Measured properties

[measured] Er2O2SO4 (powder): Néel temperature = 1.5 K
[measured] KFeF4: Néel temperature = 134 K
[measured] Ho (approximate; paramagnetic to antiferromagnetic on cooling): Néel temperature = 132 K
[measured] Er2Ru2O7 (Fd-3m, pyrochlore): Néel temperature = 93 K
[measured] GdBa2Cu3O7 (rare-earth sublattice ordering): Néel temperature = 2.5 K
[measured] FeCl2: Néel temperature = 23.45 K
[measured] YbCo2Si2: Néel temperature = 1.7 K
[measured] Dy1.2Mo6S8: Néel temperature = 0.4 K
[measured] LiCoPO4 (Pnma, olivine): Néel temperature = 23 K
[measured] NiI2 (R-3m, CdCl2 type): Néel temperature = 75 K
[measured] CuSO4 (CuSO4 type): Néel temperature = 35 K
[measured] EuNiSi3: Néel temperature = 49 K